Experimental results

compound & method & magnetic order \\
\hline
YbNi3Al9 & experiment & antiferromagnetic \\
PdF2 (P42/mnm, rutile) & experiment & antiferromagnetic \\
CaMn0.92Nb0.08O3 (G-type with weak ferromagnetic component) & experiment & antiferromagnetic \\
Er0.86Gd0.14Al2 & experiment & ferromagnetic \\
Bi0.65Pb0.35Fe0.4Cr0.25Ti0.35O3 (R3, ceramic, B-site ordered double perovskite, rhombohedral R3) & experiment & ferrimagnetic \\
Er0.86Gd0.14Al2 (Fd-3m, MgCu2 type Laves) & experiment & ferromagnetic \\
Pb2CuF6 & experiment & ferromagnetic \\
Na0.33V2O5 (β, charge-ordered insulating ground state) & experiment & antiferromagnetic \\
ErNi2Fe2B & experiment & ferrimagnetic \\
EuAl2Ge2 & experiment & antiferromagnetic \\
Ba3Co2Fe24O41 (Z-type hexagonal ferrite) & experiment & ferrimagnetic \\
Cu3Bi(SeO3)2O2Cl (Pmmn, francisite) & experiment & antiferromagnetic \\
Pr3Tl & experiment & ferromagnetic \\
BiFeO3 (G-type with cycloidal modulation, 298 K) & experiment & antiferromagnetic \\
FeTiO3 (ilmenite) & experiment & antiferromagnetic \\
HoBa2Cu3O6.77 (Ho ordering) & experiment & antiferromagnetic \\